Laboratory data

| formula | smallest direct gap [eV], experimental |
|---|---|
| GaP (extrapolated from photoconductivity data, photoconductivity) | 2.9 |
| SiC (F-43m, 3C, optical absorption, 300 K) | 6.0 |
| ReSi1.75 (P1, triclinic, optical measurements, 298 K) | 0.36 |
| PbTe (Fm-3m, rocksalt, 300 K) | 0.32 |
| GaP (300 K) | 2.78 |
| GaP (F-43m, zincblende, extrapolated to 0 K, photoconductivity, 0 K) | 2.9 |
| AlAs (F-43m, zincblende) | 3.0 |